In the laboratory, SiO2 (amorphous, optical fiber, typical value) shows a linear thermal expansion coefficient of 0.54 10⁻⁶/K. In the laboratory, SiO2 (amorphous, fused silica, 150 K) shows a linear thermal expansion coefficient of -0.1 10⁻⁶/K. According to lab measurements, Yb3Al5O12 (Ia-3d, garnet) has a linear thermal expansion coefficient of 8.6 10⁻⁶/K. According to lab measurements, CaF2 (293 K) has a linear thermal expansion coefficient of 19 10⁻⁶/K. In the laboratory, Y3Al5O12 (873 K) shows a linear thermal expansion coefficient of 7.18 10⁻⁶/K. According to lab measurements, Ti74Nb23Zr2Ta0.7O0.3 (polycrystal, β, as cold-rolled, textured, contains martensite-like nanodomains, along rolling direction) has a linear thermal expansion coefficient of -18 10⁻⁶/K. In the laboratory, Nb (100 K) shows a linear thermal expansion coefficient of 4.7 10⁻⁶/K. In the laboratory, Li6PS5I (F-43m, powder, argyrodite) shows a linear thermal expansion coefficient of 25 10⁻⁶/K.